Measured properties

compound & method & unit cell \\
\hline
Ti3Al (P63/mmc, α2, D0_19) & experiment & a = 5.8 Å \\
La1.85Sr0.15CuO4 (orthorhombic, Bmab setting, 10 K) & experiment & a = 5.324 Å, b = 5.355 Å, c = 13.183 Å \\
Pr1.85Th0.15CuO4 (I4/mmm, T', slightly oxygen deficient (O4-y)) & experiment & a = 3.971 Å, c = 12.226 Å \\
SrCo2P2 (I4/mmm, ThCr2Si2 type) & experiment & a = 3.794 Å, c = 11.61 Å \\
TlBa2Ca2Cu3O9 (P4/mmm, some Tl on Ca site) & experiment & a = 3.853 Å, c = 15.913 Å \\
Sc6Ni16Al7 (Fm-3m, Mg6Cu16Si7 type) & experiment & a = 12.16 Å \\
Ca2B2O5 & experiment & a = 11.497 Å, b = 5.157 Å, c = 7.2 Å \\
UBi (Fm-3m, NaCl type) & experiment & a = 6.4 Å \\